As measured, Ta (bcc, dilute limit, highest of three temperature ranges, for H) is found to have a diffusion prefactor D0 of 0.001 cm²/s.

As measured, Fe (fcc, for C) is found to have a diffusion prefactor D0 of 0.07 cm²/s.

As measured, GaAs (for Mg) is found to have a diffusion prefactor D0 of 0.00014 cm²/s.

Fe (γ (fcc), for C) was studied experimentally, and its diffusion prefactor D0 equals 0.2 cm²/s.

As measured, InP (for Au) is found to have a diffusion prefactor D0 of 1.32e-05 cm²/s.

As measured, KF (polycrystal, pressed powder, for K, 853 to 1113 K) is found to have a diffusion prefactor D0 of 2 cm²/s.

As measured, Nb0.03U0.97 (γ, intrinsic diffusion in alloy, approximate, for Nb, 966 to 1298 K) is found to have a diffusion prefactor D0 of 0.0071 cm²/s.

As measured, Zn (for Hg, in the basal plane, 533 to 686 K) is found to have a diffusion prefactor D0 of 0.073 cm²/s.

TaC (for C, 2373 to 2923 K) was studied experimentally, and its diffusion prefactor D0 equals 2 cm²/s.

Bi (anisotropy disputed by later work, for Bi, along c, 483 to 543 K) was studied experimentally, and its diffusion prefactor D0 equals 0.0012 cm²/s.

Zn0.9911Ag0.0089 (for Ag, in the basal plane, 593 to 688 K) was studied experimentally, and its diffusion prefactor D0 equals 0.69 cm²/s.

As measured, SiO2 (amorphous, for D2, 673 to 1173 K) is found to have a diffusion prefactor D0 of 0.0005 cm²/s.

Al0.9557Mg0.0443 (polycrystal, for Zn, 688 to 848 K) was studied experimentally, and its diffusion prefactor D0 equals 0.28 cm²/s.

Cu (for Ti, 973 to 1283 K) was studied experimentally, and its diffusion prefactor D0 equals 0.69 cm²/s.

As measured, InP (for Co, 873 to 1223 K) is found to have a diffusion prefactor D0 of 0.9 cm²/s.

As measured, Au (dilute, for Pt) is found to have a diffusion prefactor D0 of 0.095 cm²/s.

Zr (α, for Cu, in the basal plane, 888 to 1132 K) was studied experimentally, and its diffusion prefactor D0 equals 0.25 cm²/s.

Cu (for Si) was studied experimentally, and its diffusion prefactor D0 equals 0.052 cm²/s.

As measured, Co (chemical diffusion, 0.49 at% C, for C, 1123 to 1373 K) is found to have a diffusion prefactor D0 of 1.8 cm²/s.

Co94Fe6 (1081 K to Curie temperature, for Fe) was studied experimentally, and its diffusion prefactor D0 equals 0.58 cm²/s.

Si (intrinsic, for As) was studied experimentally, and its diffusion prefactor D0 equals 28 cm²/s.

As measured, Fe0.1Ti0.9 (polycrystal, for Nb, 1123 to 1473 K) is found to have a diffusion prefactor D0 of 0.029 cm²/s.

As measured, Al (for Al) is found to have a diffusion prefactor D0 of 1.7 cm²/s.

Fe (Fm-3m, polycrystal, γ, for Co, 1411 to 1613 K) was studied experimentally, and its diffusion prefactor D0 equals 1.2 cm²/s.

Ni29.9Fe21.2Al48.9 (Pm-3m, B2, for Ni) was studied experimentally, and its diffusion prefactor D0 equals 2.5 cm²/s.

Nb (dilute, for U, 1773 to 2273 K) was studied experimentally, and its diffusion prefactor D0 equals 0.089 cm²/s.

CaO (neutron-irradiated, 37Ar tracer, depends on neutron dose, for Ar, 1373 to 2073 K) was studied experimentally, and its diffusion prefactor D0 equals 0.55 cm²/s.

W (for N, 1573 to 2273 K) was studied experimentally, and its diffusion prefactor D0 equals 0.0024 cm²/s.

As measured, Cu (fcc, for Cu) is found to have a diffusion prefactor D0 of 0.62 cm²/s.

Ti (for C, 1673 to 1873 K) was studied experimentally, and its diffusion prefactor D0 equals 0.003 cm²/s.

Fe (Im-3m, α, for H, 423 to 1173 K) was studied experimentally, and its diffusion prefactor D0 equals 0.00089 cm²/s.

As measured, Mg2SiO4 (forsterite, for O, along c, 1548 to 1898 K) is found to have a diffusion prefactor D0 of 0.013 cm²/s.